[experimental] TaB2 (120 g load): microindentation hardness = 2000 kgf/mm²
[experimental] NiSi2 (Fm-3m, CaF2 type, 50 g load, 298 K): microindentation hardness = 1020 kgf/mm²
[experimental] NbSi2 (50 g load): microindentation hardness = 1082 kgf/mm²
[experimental] HfC (50-100 g load): microindentation hardness = 2300 kgf/mm²